Task: give the experimental result for Cu (atomisation enthalpy at 298 K, 298.15 K).
Answer: cohesive energy 338.32 kJ/mol

Task: give the experimental result for Eu (standard enthalpy of atomization).
Answer: cohesive energy 175 kJ/mol

Task: give the experimental result for Mg (standard atomisation enthalpy, 298 K).
Answer: cohesive energy 146 kJ/mol

Q: What cohesive energy has been measured for Cu (heat of atomisation)?
A: 339 kJ/mol.